What is the bandgap of LiGaSiS4? It is about 4.11 eV. Take the bandgap of BaGa4Se7 to be 2.64 eV.